{"formula": "Ti0.951Co0.049 (for Ti, 1073 to 1723 K)", "source": "lab-measured", "diffusion prefactor D0 [cm²/s]": 0.018}
{"formula": "ZnTe (self-diffusion, Al-doped 2e19 cm-3, for Zn)", "source": "lab-measured", "diffusion prefactor D0 [cm²/s]": 0.012}
{"formula": "Ni0.9344Nb0.0656 (for Ni, 1303 to 1503 K)", "source": "lab-measured", "diffusion prefactor D0 [cm²/s]": 1}
{"formula": "Ge (for Ge)", "source": "lab-measured", "diffusion prefactor D0 [cm²/s]": 12}
{"formula": "Ge (interstitial, for Cu, 623 to 1023 K)", "source": "lab-measured", "diffusion prefactor D0 [cm²/s]": 0.004}
{"formula": "SiC (for Cr)", "source": "lab-measured", "diffusion prefactor D0 [cm²/s]": 0.23}
{"formula": "Li (polycrystal, for Au, 320 to 426 K)", "source": "lab-measured", "diffusion prefactor D0 [cm²/s]": 0.21}
{"formula": "Fe0.9165Si0.0835 (chemical diffusion, for Si, 1173 to 1373 K)", "source": "lab-measured", "diffusion prefactor D0 [cm²/s]": 1.8}
{"formula": "ZnS (for In, 1023 to 1273 K)", "source": "lab-measured", "diffusion prefactor D0 [cm²/s]": 30}
{"formula": "GaAs (with Q = 2.27 eV, for Ag)", "source": "lab-measured", "diffusion prefactor D0 [cm²/s]": 25}
{"formula": "K (low-temperature term of two-exponential fit, for K)", "source": "lab-measured", "diffusion prefactor D0 [cm²/s]": 0.05}
{"formula": "Zr (α, N composition range varies with temperature, for N, 923 to 1123 K)", "source": "lab-measured", "diffusion prefactor D0 [cm²/s]": 0.15}